Values from experiment

Researchers measured Ti0.91V0.09 (for V, 1473 K) and found that its diffusion coefficient is 7.5e-09 cm²/s. When Si (for B, 1473 K) is measured, the diffusion coefficient is 3e-12 cm²/s. Researchers measured Si (for Fe, 1423 K) and found that its diffusion coefficient is 5.08e-06 cm²/s. Researchers measured Bi2Ga4O9 (for O, along b, 1073 K) and found that its diffusion coefficient is 2e-14 cm²/s. Researchers measured Cu2O (oxygen pressure 3.4e-3 atm, for O, 1173 K) and found that its diffusion coefficient is 6.05e-11 cm²/s. When CuI (γ, for Ag, 527 K) is measured, the diffusion coefficient is 7e-09 cm²/s. When LiNbO3 (Li2O out-diffusion in vacuum, for Li, along c, 1373 K) is measured, the diffusion coefficient is 1.5e-09 cm²/s. When Si (for P, 1473 K) is measured, the diffusion coefficient is 1.7e-12 cm²/s. Researchers measured Ti (for C, 1111 K) and found that its diffusion coefficient is 1.3e-08 cm²/s. Researchers measured Fe (γ, for H, 1373 K) and found that its diffusion coefficient is 0.00028 cm²/s. When Cu0.88Zn0.12 (α, partial (intrinsic) coefficient from interdiffusion with markers, for Cu, 1128 K) is measured, the diffusion coefficient is 4.9e-10 cm²/s. Researchers measured Cu0.991In0.009 (intrinsic diffusion coefficient, for Cu, 1089 K) and found that its diffusion coefficient is 4.4e-10 cm²/s. Researchers measured KBr (solute given as H2 gas, for H, 873 K) and found that its diffusion coefficient is 0.00055 cm²/s. When SrTiO3 (chemical diffusion coefficient of oxygen vacancies, nominally undoped, acceptors 1.1e18 cm-3, for O, 1123 K) is measured, the diffusion coefficient is 9.8e-05 cm²/s. Researchers measured Ti (alpha, for C, 1055 K) and found that its diffusion coefficient is 5e-09 cm²/s. When Fe (austenite, 4 at% C, for C, 1121 K) is measured, the diffusion coefficient is 6.7e-08 cm²/s.